Researchers measured SrB2Si2O8 (powder, pekovite, along a, 1173 K) and found that its linear thermal expansion coefficient is 10.6 10⁻⁶/K.
When Pu (α, 200 K) is measured, the linear thermal expansion coefficient is 41 10⁻⁶/K.
When LiH (Fm-3m, NaCl type, 7Li isotope, 83 to 298 K) is measured, the linear thermal expansion coefficient is 19.8 10⁻⁶/K.
When Tl (P63/mmc, hcp, 293 K) is measured, the linear thermal expansion coefficient is 28.8 10⁻⁶/K.
Researchers measured Al2O3 (corundum, mean value up to 1200 C) and found that its linear thermal expansion coefficient is 8.6 10⁻⁶/K.
When GaAs (300 K) is measured, the linear thermal expansion coefficient is 5.8 10⁻⁶/K.
Researchers measured ZnS (α, along a) and found that its linear thermal expansion coefficient is 6.54 10⁻⁶/K.
When KH2PO4 (tetragonal, in the basal plane, 223 to 323 K) is measured, the linear thermal expansion coefficient is 24.9 10⁻⁶/K.